Reported measurements

- LuCoGa5 (P4/mmm, HoCoGa5 type): unit cell (measured) a = 4.146 Å, c = 6.708 Å
- GeSe0.75Te0.25 (hexagonal, long-c polytype): unit cell (measured) a = 3.82 Å, c = 46.87 Å
- MgAl2O4 (Fd-3m, spinel, synthetic, flux grown, 298 K): unit cell (measured) a = 8.081 Å
- Pd2MnIn (B2/L2_1, quenched, partly disordered): unit cell (measured) a = 6.373 Å
- LaH2 (Fm-3m, β (fluorite), 300 K): unit cell (measured) a = 5.67 Å
- CaAl3(PO4)(PO3OH)(OH)6 (crandallite, hexagonal axes): unit cell (measured) a = 7.013 Å
- Pb2Pt2O7 (Fd-3m, powder, pyrochlore, synthesised at 40 kbar, doubled cubic subcell): unit cell (measured) a = 10.3 Å
- LaFe12B6 (R-3m, SrNi12B6 type, 298 K): unit cell (measured) a = 9.61 Å
- Ag2Se (β, naumannite, orthorhombic): unit cell (measured) a = 4.336 Å, b = 7.067 Å, c = 7.753 Å
- AlN (P63mc, wurtzite): unit cell (measured) a = 3.1 Å, c = 4.97 Å
- Mn8O10Cl3 (I4/mmm, tetragonal, 298 K): unit cell (measured) a = 9.29 Å, c = 13.025 Å
- CaZrTi2O7 (zirconolite): unit cell (measured) c = 11.37 Å
- USn3 (Pm-3m, L1_2 (AuCu3 type)): unit cell (measured) a = 4.609 Å
- U3O8 (β): unit cell (measured) a = 7.069 Å, b = 11.445 Å, c = 8.303 Å
- Ta1.15S2 (R3m, 3R, approximate composition): unit cell (measured) a = 3.31 Å, c = 18.2 Å
- Sn (I41/amd, powder, β (white tin), 287.12 K): unit cell (measured) a = 5.83 Å, c = 3.18 Å
- Ti (P63/mmc, film, hcp, strained as-deposited 15 nm film on GaN, out-of-plane): unit cell (measured) c = 4.726 Å
- DyCr3S6 (orthorhombic): unit cell (measured) c = 10.6 Å
- Eu1.9Ce0.1Cu0.99Ni0.01O4 (I4/mmm, polycrystal, T', annealed in Ar, oxygen content nominal): unit cell (measured) a = 3.904 Å
- Mn (P4132, β, above 710 C): unit cell (measured) a = 6.315 Å
- CaSrFeReO6 (monoclinic double perovskite): unit cell (measured) a = 5.51 Å, b = 5.49 Å, c = 7.79 Å
- U (simple tetragonal): unit cell (measured) a = 10.61 Å, c = 5.645 Å
- Bi2Te3 (R-3m, tellurobismutite): unit cell (measured) a = 4.395 Å, c = 30.44 Å
- Fe2.85Mn0.08Al0.08BeSi2.97O9.10F1.18(OH)0.72 (febefsite): unit cell (measured) a = 9.49 Å, b = 12.23 Å, c = 7.1 Å